{"formula": "Fe0.924O (Fm-3m, wustite)", "source": "experimental", "density [g/cm³]": 5.745}
{"formula": "LaF3 (Ce- or Nd-doped)", "source": "experimental", "density [g/cm³]": 5.9}
{"formula": "Fe8.84S10 (C2, pyrrhotite-5C, X-ray density, 100 K)", "source": "experimental", "density [g/cm³]": 4.647}
{"formula": "GaPO4 (orthorhombic (pseudotetragonal), metastable modification)", "source": "experimental", "density [g/cm³]": 3.26}
{"formula": "As2S3 (300 K)", "source": "experimental", "density [g/cm³]": 3.43}
{"formula": "Zn3As2 (300 K)", "source": "experimental", "density [g/cm³]": 5.609}
{"formula": "NaBa2Nb5O15 (orthorhombic tungsten bronze)", "source": "experimental", "density [g/cm³]": 5.4076}
{"formula": "MnSn(OH)6 (P42/n, tetrawickmanite, measured specific gravity)", "source": "experimental", "density [g/cm³]": 3.65}
{"formula": "Dy2Zr2O7 (Fm-3m, fluorite, theoretical full density)", "source": "experimental", "density [g/cm³]": 7.273}
{"formula": "Ca2B6O11(H2O)5 (colemanite, given as specific gravity)", "source": "experimental", "density [g/cm³]": 2.42}
{"formula": "CdYb4S7 (C2/m, monoclinic)", "source": "experimental", "density [g/cm³]": 6.49}
{"formula": "HIO3 (orthorhombic, 293 K)", "source": "experimental", "density [g/cm³]": 4.63}